Laboratory data

## Nb2N (hexagonal close-packed)
Experimental results
density: 8.3 g/cm³

## Ti (300 K)
Experimental results
density: 4.5 g/cm³

## BaBi4Ti4O15 (bismuth layer structure, theoretical (X-ray) density)
Experimental results
density: 7.5 g/cm³

## LiCl (given as specific gravity)
Experimental results
density: 2.1 g/cm³

## SiC (ceramic, 0 to 5% porosity)
Experimental results
density: 3.2 g/cm³

## SiO2 (P63/mmc, high (β) tridymite, high-temperature form)
Experimental results
density: 2.2 g/cm³

## EuErCuTe3 (Cmcm, KZrCuS3 type, X-ray density, 293 K)
Experimental results
density: 7.4 g/cm³

## Al2SiO5 (sillimanite, natural mineral)
Experimental results
density: 3.2 g/cm³

## CuSiO3(H2O) (R-3, dioptase)
Experimental results
density: 3.3 g/cm³

## Re
Experimental results
density: 21 g/cm³

## FeSO4(OH)(H2O)3 (amarantite, calculated from unit cell)
Experimental results
density: 2.2 g/cm³

## H3PO4(MoO3)12(H2O)30 (hydrate)
Experimental results
density: 2.5 g/cm³